How wide is the band gap in Li4CdSn2S7? It's 2.59 eV. How wide is the band gap in Tl2SnS3? It's 1.44 eV. The band gap of Pd2Sn is 0 eV, as it is metallic. U3Au3Sn4 is metallic, so its band gap is 0 eV.